Experimental results

When KNiF3 (perovskite) is measured, the magnetic order is antiferromagnetic. Researchers measured BiFeO3 (trigonal) and found that its magnetic order is antiferromagnetic. When Fe2O3 (α, rhombohedral, corundum-related) is measured, the magnetic order is antiferromagnetic. When Tb5Si2Ge2 (P21/c, polycrystal, monoclinic Gd5Si2Ge2 type) is measured, the magnetic order is ferromagnetic. When La2CuO4 (K2NiF4 type) is measured, the magnetic order is antiferromagnetic. When TbRhO3 (orthorhombic) is measured, the magnetic order is antiferromagnetic. When CrTe2 (P-3m1, monolayer, 1T, zigzag order, MBE-grown) is measured, the magnetic order is antiferromagnetic. Researchers measured Ba2FeMoO6 (double perovskite) and found that its magnetic order is ferrimagnetic. When Cr3GeN (tetragonal distorted perovskite, stuffed U3Si type) is measured, the magnetic order is antiferromagnetic. Researchers measured BiFeO3 (R3c, G-type, weak ferromagnetism from spin canting) and found that its magnetic order is antiferromagnetic. When Ni0.8Fe0.2 (fcc) is measured, the magnetic order is ferromagnetic. When MgCr2O4 (Fd-3m, normal spinel, non-collinear) is measured, the magnetic order is antiferromagnetic. Researchers measured NiF2 (tetragonal, rutile-related) and found that its magnetic order is antiferromagnetic. Researchers measured Pr (P63/mmc, α, double hexagonal close-packed, sine-wave modulated, moments on half of the hexagonal planes) and found that its magnetic order is antiferromagnetic. Researchers measured (Gd0.211Co0.789)0.922Mo0.078 (amorphous) and found that its magnetic order is ferrimagnetic. Researchers measured Pd0.998Fe0.002 and found that its magnetic order is ferromagnetic. Researchers measured ErCrO3 (perovskite) and found that its magnetic order is antiferromagnetic. Researchers measured FeNb3S6 (coexisting stripe and zigzag phases) and found that its magnetic order is antiferromagnetic. Researchers measured HoMo6S8 (Chevrel phase, reentrant superconductor, normal state at lowest temperature) and found that its magnetic order is ferromagnetic. When CeTe is measured, the magnetic order is antiferromagnetic. Researchers measured CsNiF3 (3D order below 2.6 K; ferromagnetic chains) and found that its magnetic order is antiferromagnetic. Researchers measured U2Pd2Sn (tetragonal) and found that its magnetic order is antiferromagnetic. Researchers measured Pb2Sr2Tb0.5Ca0.5Cu3O8 (Tb ordering, coexists with superconductivity) and found that its magnetic order is antiferromagnetic. Researchers measured Nd0.75Bi0.25MnO3 (Pnma, orthorhombic perovskite) and found that its magnetic order is antiferromagnetic.